[experimental] Co (P63/mmc, hexagonal close-packed (ε), 298 K): heat capacity = 24.81 J/(mol K)
[experimental] Tl (mean value, about room temperature to 100 C): heat capacity = 28.2 J/(mol K)
[experimental] CdBr2 (298 K): heat capacity = 77 J/(mol K)
[experimental] Cr (mean over 0-100 C, 273 to 373 K): heat capacity = 23.9 J/(mol K)
[experimental] Li (298.15 K): heat capacity = 24.77 J/(mol K)
[experimental] InS (298 K): heat capacity = 48.1 J/(mol K)
[experimental] NH4H2PO4 (tetragonal, 298 K): heat capacity = 143 J/(mol K)
[experimental] KAlSi3O8 (orthoclase): heat capacity = 204.51 J/(mol K)
[experimental] Cu (commercially pure, 297 K): heat capacity = 24.4 J/(mol K)
[experimental] V (mean over 0-100 C, 273 to 373 K): heat capacity = 25.4 J/(mol K)
[experimental] U (depleted uranium, 298 K): heat capacity = 27.9 J/(mol K)
[experimental] NaCN (298 K): heat capacity = 70 J/(mol K)